Measured properties

Task: give the experimental result for InP (doped n-type, majority carriers, 298 K).
Answer: electron mobility 3200 cm²/(V s)

Task: give the experimental result for Si (Fd-3m, diamond cubic, majority carrier, 300 K).
Answer: electron mobility 1400 cm²/(V s)

Task: give the experimental result for GaAs (film, 3e+15 carriers per cm³, MOCVD buffer layer).
Answer: electron mobility 6500 cm²/(V s)

Task: give the experimental result for SiC (4H, along c).
Answer: electron mobility 1190 cm²/(V s)